Values from experiment

Measurements on Y2O3 (liquid metal, oxygen partial pressure 1e-20 Pa, hypostoichiometric oxide Y2O(3-x), with U, 1673 K) yield a work of adhesion of 2.2 J/m². By experiment, one obtains for BN (hexagonal, liquid metal, with Ag, 1273 K) a work of adhesion of 0.2 J/m². By experiment, one obtains for C (graphite, liquid metal, not carbon-saturated, with Co, 1773 K) a work of adhesion of 3.2 J/m². Measurements on CrB2 (liquid metal, with Ni) yield a work of adhesion of 3.31 J/m². By experiment, one obtains for Al2O3 (R-3c, (0001) face, α, liquid metal, in vacuum or Ar + H2, with Cu) a work of adhesion of 0.676 J/m². Measurements on W2B5 (liquid metal, with Co) yield a work of adhesion of 1.68 J/m². By experiment, one obtains for SiO2 (liquid metal, in He, with Pb, 1000 K) a work of adhesion of 0.203 J/m². By experiment, one obtains for Al2O3 (polycrystal, solid metal, sintered at 700 C in H2, with Ag) a work of adhesion of 0.435 J/m². By experiment, one obtains for Al2O3 (ceramic, liquid Si, helium atmosphere, with Si, 1723 K) a work of adhesion of 0.58 J/m². Measurements on ThO2 (liquid metal, hydrogen atmosphere, with Fe) yield a work of adhesion of 0.9 J/m². Measurements on BN (F-43m, polycrystal, cubic, liquid metal, high pressure high temperature contact, from solidified droplets, with Ni) yield a work of adhesion of 0.465 J/m². By experiment, one obtains for BN (hexagonal, liquid metal, with Cu, 1373 K) a work of adhesion of 0.225 J/m².